Experiments find that K2PtCl6 (Fm-3m) has a unit cell of a = 9.756 Å. Experiments find that FeOCl (300 K) has a unit cell of a = 3.773 Å, b = 7.91 Å, c = 3.303 Å. Experiment gives Na2SO3 (G3_2) a unit cell of a = 5.45 Å, c = 6.14 Å. Experiment gives Ag3AsS3 (R3c, proustite) a unit cell of a = 10.74 Å, c = 8.658 Å. Experiment gives V74.8Ce0.2Si25 (Pm-3n, Cr3Si type, solid solution saturated at 800 C) a unit cell of a = 4.729 Å. Experiment gives PdTe1.04 (P63/mmc, NiAs type) a unit cell of a = 4.143 Å, c = 5.659 Å. Experiment gives Yb0.2Co4Sb12 (filled skutterudite) a unit cell of a = 9.049 Å. Experiments find that LaCrO3 (orthorhombic) has a unit cell of a = 5.479 Å. Experiments find that NaNbO3 (monoclinic, pseudocubic supercell, 2x4x2, 293 K) has a unit cell of a = 7.828 Å, b = 15.524 Å, c = 7.828 Å. Experiments find that Y3Fe62B14 (metastable cubic phase) has a unit cell of a = 12.35 Å. Experiment gives LiZnN (antifluorite type) a unit cell of a = 4.88 Å. Experiment gives AgGaSe2 (I-42d, chalcopyrite, 300 K) a unit cell of a = 5.98 Å. Experiments find that K (Im-3m, bcc, 77 K) has a unit cell of a = 5.247 Å. Experiment gives Ti (α, hexagonal) a unit cell of a = 2.95 Å. Experiment gives In0.53Ga0.47As (F-43m, zinc blende, 300 K) a unit cell of a = 5.869 Å. Experiment gives Mg2(PO4)(OH) (holtedahlite) a unit cell of a = 11.188 Å, c = 4.975 Å. Experiment gives CrO(OH) (guyanaite) a unit cell of a = 4.857 Å, b = 4.295 Å, c = 2.958 Å. Experiment gives KYGeS4 (monoclinic) a unit cell of a = 6.428 Å, b = 6.641 Å, c = 8.612 Å. Experiment gives C (graphite) a unit cell of a = 2.461 Å, c = 6.709 Å. Experiments find that CsCdF3 (Pm-3m, cubic perovskite) has a unit cell of a = 4.465 Å. Experiment gives PtSn4 (orthorhombic) a unit cell of a = 6.388 Å, b = 6.419 Å, c = 11.357 Å. Experiment gives Ce2(WO4)3 (powder, monoclinic) a unit cell of a = 11.51 Å, b = 11.72 Å, c = 7.82 Å. Experiments find that Mg0.7Cd0.3Fe2O4 (Fd-3m, ceramic, spinel, sintered at 910 C with 2.5 wt% Bi2O3, minor Bi24Fe2O39 second phase, 303 K) has a unit cell of a = 8.505 Å. Experiment gives Tl6Pb32As70S140 (enneasartorite) a unit cell of a = 37.612 Å, b = 7.878 Å, c = 20.071 Å.